Reported measurements

- CdS (film, at 550 nm): refractive index (experimental) 2.5
- LiNbO3 (at 600 nm, in the basal plane): refractive index (experimental) 2.288
- Ca2Fe(CN)6(H2O)12 (at 589 nm, triclinic, middle principal value): refractive index (experimental) 1.582
- Yb0.08Y0.92Al3(BO3)4 (at 656.28 nm, 8 at.% Yb on Y site, along c): refractive index (experimental) 1.6986